Measured properties

formula & method & thermal conductivity [W/(cm K)] \\
\hline
Ta (300 K) & experiment & 0.55 \\
Si (film, polycrystalline, n- doped, resistivity 96 mohm cm, 300 K) & experiment & 0.22 \\
Ni (1400 K) & experiment & 0.804 \\
C (Fd-3m, diamond, 76 K) & experiment & 34 \\
TiSi (polycrystal, 1173 K) & experiment & 0.154 \\
Zn (100 K) & experiment & 1.32 \\
GaN (P63mc, wurtzite, very high quality template, 298 K) & experiment & 2.3 \\
C (Fd-3m, diamond, type IIA, 298 K) & experiment & 26 \\
U (373 K) & experiment & 0.263 \\
C (graphite, highly oriented or single-crystal graphite, temperature not stated in table, along c) & experiment & 0.06 \\
GaAs (undoped, approximate, 300 K) & experiment & 0.55 \\
Al2O3 (specimen density and purity not shown, 293.2 K) & experiment & 0.251 \\